Values from experiment

When Ag3Pb6Sb11S24 (ramdohrite, monoclinic, alternative axis setting) is measured, the monoclinic angle β is 90.28 °.
Researchers measured (NH4)3H(SO4)2 (letovicite) and found that its monoclinic angle β is 102.1 °.